Q: What quadrupole splitting has been measured for FeTiO3 (R-3, polycrystal, ilmenite, e2qQ/2, Fe2+ site, magnetically ordered state, for Fe, 5 K)?
A: 1.4 mm/s.

Q: What quadrupole splitting has been measured for Mg0.914Fe0.076Al1.999O4 (Fd-3m, spinel, tetrahedral Fe2+, minor doublet; natural, unannealed, for Fe, 80 K)?
A: 2.4 mm/s.

Task: give the experimental result for SnZn2O4 (for Sn).
Answer: quadrupole splitting 0.75 mm/s

Q: What quadrupole splitting has been measured for Fe3(PO4)2(OH)2(H2O)8 (ferrolaueite, Fe2+, 19% area, natural mineral, for Fe, 298 K)?
A: 3.1 mm/s.